Mn3CuN (antiperovskite, 298 K) was studied experimentally, and its linear thermal expansion coefficient equals 20 10⁻⁶/K.